Experimental results

| formula | unit cell, measured |
|---|---|
| Ti0.75Tc0.25 (Im-3m, bcc (β), as-cast) | a = 3.181 Å |